Laboratory data

By experiment, one obtains for PdNiAs (P-62m, majakite) a unit cell of a = 6.066 Å, c = 7.2 Å.
By experiment, one obtains for CdO2 (cP12) a unit cell of a = 5.31 Å.
Measurements on Mg2SiO4 (forsterite) yield a unit cell of a = 10.19 Å, b = 5.987 Å, c = 4.753 Å.
By experiment, one obtains for Ni3Sn4 (powder, Ni3Sn4 type) a unit cell of b = 4.07 Å.
Measurements on Sr(Cr0.5Re0.5)O3 (Fm-3m, (NH4)3FeF6 type) yield a unit cell of a = 7.82 Å.
By experiment, one obtains for Co0.5Fe0.5Rh2S4 (Fd-3m, spinel) a unit cell of a = 9.85 Å.
By experiment, one obtains for NaNbO3 (phase IV, pseudocubic monoclinic subcell; full cell is 4 times this, 298 K) a unit cell of b = 3.88 Å.
By experiment, one obtains for Ca10(PO4)6O (P-6, oxyapatite) a unit cell of a = 9.432 Å, c = 6.881 Å.
Measurements on U (α, tentative data, 300 K) yield a unit cell of b = 5.859 Å, c = 4.944 Å.
Measurements on ZnIn2S4 (polytype IV) yield a unit cell of a = 3.85 Å, c = 49.36 Å.
By experiment, one obtains for BaFe2O4 a unit cell of a = 19.056 Å, b = 5.387 Å, c = 8.458 Å.
Measurements on InCl3 yield a unit cell of c = 6.34 Å.
By experiment, one obtains for LiRhGeO4 (Fd-3m, spinel) a unit cell of a = 8.387 Å.
Measurements on TiN0.5 (Fm-3m, rock-salt (NaCl type), 33.3 at.% N, 298 K) yield a unit cell of a = 4.215 Å.
By experiment, one obtains for Na1.5Zr2P2.5Si0.5O12 (powder, rhombohedral) a unit cell of a = 8.8 Å, c = 22.7 Å.
By experiment, one obtains for ThTc2 (P63/mmc, MgZn2 type) a unit cell of a = 5.394 Å, c = 9.222 Å.
Measurements on BaLa0.9Pr0.1InO4 (powder, monolayer Ruddlesden-Popper perovskite, orthorhombic) yield a unit cell of a = 12.968 Å, b = 5.911 Å, c = 5.917 Å.
Measurements on AuI (P42/ncm, AuI type, tetragonal) yield a unit cell of a = 4.35 Å.
Measurements on BeO (hexagonal) yield a unit cell of a = 2.7 Å, c = 4.39 Å.
By experiment, one obtains for HoFe1.2Al0.8 (P63/mmc, MgZn2 type) a unit cell of a = 5.354 Å, c = 8.695 Å.
By experiment, one obtains for Cu2ZnSiSe4 (orthorhombic, wurtzite-derived) a unit cell of b = 6.727 Å.
By experiment, one obtains for MnO2 (tetragonal) a unit cell of a = 4.44 Å, c = 2.89 Å.
Measurements on Cu2(AsO4)(OH) (olivenite) yield a unit cell of a = 8.615 Å, b = 8.24 Å, c = 5.953 Å.
Measurements on NpC (Fm-3m, NaCl type, carbide likely carbon-deficient) yield a unit cell of a = 5.004 Å.